Experiment gives MgCO3(H2O)3 (at 589 nm, nesquehonite, middle principal value) a refractive index of 1.503.
Experiment gives Si3N4 (P31c, at 589 nm, α, along c) a refractive index of 2.02.
Experiment gives Mg3(PO4)2 (at 589 nm, farringtonite, greatest principal value) a refractive index of 1.559.
Experiments find that TlBr0.40Cl0.60 (at 10000 nm, mixed crystal, slightly inhomogeneous, 44.4 wt% TlBr, 298 K) has a refractive index of 2.1767.
Experiments find that CaCl2 (Pnnm, at 589 nm, C35, least principal value) has a refractive index of 1.6.
Experiments find that ZnS (at 405 nm, cubic) has a refractive index of 2.545.
Experiments find that KZnF3 (at 589 nm) has a refractive index of 1.53.
Experiments find that Co(NH3)6(Co(NH3)2(NO2)4)3 (greatest principal value) has a refractive index of 1.797.
Experiment gives Mg1.6Fe0.4SiO4 (Pnma, at 589 nm, olivine, least principal value) a refractive index of 1.674.
Experiment gives Zr (polycrystal, at 886 nm) a refractive index of 3.1.
Experiments find that TiO2 (P42/mnm, at 589 nm, rutile, mean of principal indices) has a refractive index of 2.76.
Experiments find that CuI (at 589 nm, cubic) has a refractive index of 2.346.
Experiments find that LiNbO3 (at 623.4 nm, 5 mol% MgO-doped, congruent melt, Li/Nb = 0.946, along c) has a refractive index of 2.1938.
Experiment gives Pb0.8Sn0.2Te (approximate, infrared) a refractive index of 6.
Experiments find that GaN (P63mc, at 360 nm, wurtzite, near band-gap wavelength) has a refractive index of 2.6.
Experiments find that CaMn4Si5O15 (at 589 nm, rhodonite, greatest principal value) has a refractive index of 1.739.